Laboratory data

| compound | ordered moment [μB], lab-measured |
|---|---|
| Cr (cubic, sinusoidal structure, for Cr) | 0.6 |
| PrOFeAs (for Fe) | 0.48 |
| Ni43Mn38Ga19 (Fm-3m, L2_1, Ni on Ni site, austenite close below Curie temperature, 2 T, for Ni, 340 K) | 0.098 |
| Mn3Si (Heusler type, Mn II site, approximate, for Mn) | 0.2 |